Values from experiment

## Li2S (for Li-S)
Experimental results
bond length: 2.48 Å

## SiO2 (P41212, α-cristobalite, shorter of two distances, for Si-O)
Experimental results
bond length: 1.602 Å

## Xe (Fm-3m, fcc, for Xe-Xe, 4 K)
Experimental results
bond length: 4.335 Å

## LiNi0.85Co0.15O2 (R-3m, Ni on Li 3b site, site average, for Ni-O)
Experimental results
bond length: 2.1163 Å